molybdenum digermanide
Forbidden gap: 0 eV

MgMo₆S₈
Forbidden gap: 0 eV